Laboratory data

[lab-measured] S (polycrystal, monoclinic (β), 392.2 K): thermal conductivity = 0.0015 W/(cm K)
[lab-measured] Al2O3 (ceramic, density 3.75 g/cm3, not fully dense): thermal conductivity = 0.17 W/(cm K)
[lab-measured] Al2O3 (ceramic, 99.5% alumina): thermal conductivity = 0.3 W/(cm K)
[lab-measured] ZrC (ceramic, hot-pressed, 6.18 g/cm3, 11.0 wt% C, 1368.2 K): thermal conductivity = 0.358 W/(cm K)
[lab-measured] HgTe (F-43m, zincblende, 77 K): thermal conductivity = 0.15 W/(cm K)
[lab-measured] Pt (purity at least 99.9%, 70 K): thermal conductivity = 0.9 W/(cm K)
[lab-measured] Na0.01Mn0.99Te (400 K): thermal conductivity = 0.019 W/(cm K)
[lab-measured] SiC (P63mc, 6H, anisotropic): thermal conductivity = 4.89 W/(cm K)
[lab-measured] Ni (high-purity specimen, 100 K): thermal conductivity = 1.64 W/(cm K)
[lab-measured] Ti (purity at least 99.9%, 100 K): thermal conductivity = 0.312 W/(cm K)
[lab-measured] Si (500 K): thermal conductivity = 0.8 W/(cm K)
[lab-measured] Mn (provisional value, 298.2 K): thermal conductivity = 0.0781 W/(cm K)
[lab-measured] CsBr (269.4 K): thermal conductivity = 0.00924 W/(cm K)
[lab-measured] C (Fd-3m, diamond, natural type IIa, averaged literature data, 1000 K): thermal conductivity = 5.1 W/(cm K)
[lab-measured] Te (300 K): thermal conductivity = 0.02 W/(cm K)
[lab-measured] AlN (approximate): thermal conductivity = 2 W/(cm K)
[lab-measured] Re (polycrystal, 373.2 K): thermal conductivity = 0.466 W/(cm K)
[lab-measured] Nb (at least 99.9% pure, 2200 K): thermal conductivity = 0.815 W/(cm K)
[lab-measured] SiC (P63mc, 6H, n-type, N impurity 1e17 per cm3, in the basal plane, 150 K): thermal conductivity = 15 W/(cm K)
[lab-measured] Sb2Te3 (300 K): thermal conductivity = 0.04 W/(cm K)
[lab-measured] ThO2 (300 K): thermal conductivity = 0.15 W/(cm K)
[lab-measured] GaN (low dislocation density, low doping, HVPE, 300 K): thermal conductivity = 2.3 W/(cm K)
[lab-measured] Fe (373 K): thermal conductivity = 0.73 W/(cm K)
[lab-measured] Fe (300 K): thermal conductivity = 0.83 W/(cm K)
[lab-measured] SrMoO4 (I41/a, scheelite, along a): thermal conductivity = 0.04 W/(cm K)
[lab-measured] Zr (293 K): thermal conductivity = 0.209 W/(cm K)
[lab-measured] InBi: thermal conductivity = 0.011 W/(cm K)
[lab-measured] N2 (solid, solid nitrogen, approximate value, 4 K): thermal conductivity = 0.057 W/(cm K)
[lab-measured] GaP (F-43m, zincblende, 298 K): thermal conductivity = 1.1 W/(cm K)
[lab-measured] ZnO (ceramic, sintered, density 5.28 g/cm3, second run, 327.5 K): thermal conductivity = 0.283 W/(cm K)
[lab-measured] AlN (ceramic): thermal conductivity = 0.7 W/(cm K)
[lab-measured] SiO2 (amorphous, 314.2 K): thermal conductivity = 0.0118 W/(cm K)